## BAs (cubic)
Measured results
shear modulus: 128 GPa

## CuCl (F-43m, zincblende, Hill average from single-crystal stiffnesses)
Measured results
shear modulus: 8.78 GPa

## Mg3Al2Si3O12 (Ia-3d, garnet, 298 K)
Measured results
shear modulus: 90 GPa

## SrTiO3 (Pm-3m, cubic perovskite)
Measured results
shear modulus: 117 GPa

## Zn (polycrystal, rolled)
Measured results
shear modulus: 32 GPa

## Mo (bcc, 300 K)
Measured results
shear modulus: 134 GPa

## PbSe (from measured sound speeds, 300 K)
Measured results
shear modulus: 25.3 GPa

## MgO (periclase, 298 K)
Measured results
shear modulus: 131.1 GPa